Measured properties

Researchers measured Ta2ZrC3 (100 g load) and found that its Knoop hardness is 865 kgf/mm².